Values from experiment

Researchers measured Pd2Tl (P63/mmc, NiAs type) and found that its unit cell is a = 4.54 Å.